Reported measurements

formula, source, refractive index
"SiO2 (amorphous, at 578 nm, vitreous silica, type III silica, 299 K)", experimental, 1.459
"Na2HPO4(H2O)7 (at 671 nm, greatest principal value)", experimental, 1.4497
"Se (at 4000 nm, trigonal, in the basal plane)", experimental, 2.744
"SiO2 (amorphous, at 2300 nm, fused silica)", experimental, 1.433
"Cu(IO3)2 (at 589 nm, β, greatest principal value)", experimental, 1.96
"(N2H5)2SnF6 (at 589 nm, middle principal value)", experimental, 1.451
"MgAl2O4 (n_infinity, electronic long-wavelength limit)", experimental, 1.701
"Pb3O4 (at 589 nm, minium)", experimental, 2.42